formula	core-level binding energy (experimental) [eV]
Co (L3, for Co)	779
Tm (4p1/2, for Tm)	386
Hg2Cl2 (4f7/2, for Hg)	100.25
W (5p3/2, for W)	37
Gd (5s, exchange-split, for Gd)	43.5
Ga2O3 (C2/m, β, O 1s, UHV-cleaved, for O)	532
Rh (3p3/2, for Rh)	496.2
CuSO4 (2p3/2, for Cu)	934.9
Pt0.6Au0.4 (4d5/2, for Au)	334.5
CaTiO3 (2p3/2, for Ti)	458.4
In2O3 (3d3/2, for In)	453